composition & method & unit cell \\
\hline
CuFeS2 (I-42d, powder, chalcopyrite, stoichiometric) & experiment & a = 5.285 Å, c = 10.412 Å \\
Sb2MgO4 & experiment & c = 5.919 Å \\
NaAl11O17 (diaoyudaoite) & experiment & a = 5.618 Å, c = 22.62 Å \\
LiCaFeF6 (P-31c, LiCaAlF6 type) & experiment & a = 5.128 Å, c = 9.767 Å \\
CsMoP2O7 & experiment & a = 7.724 Å, b = 10.3 Å, c = 8.488 Å \\
CrSb2 (C18) & experiment & a = 6.018 Å, b = 6.874 Å, c = 3.27 Å \\
ErCo4B (P6/mmm, CeCo4B type, 298 K) & experiment & c = 6.858 Å \\
TiO (cF8) & experiment & a = 4.18 Å \\